- SnSe (polycrystal, lattice part, Na-doped, oxide removed by Ar/H2 reduction, 783 K): thermal conductivity (measured) 0.07 W/(m K)
- PuS (923 K): thermal conductivity (measured) 15.5 W/(m K)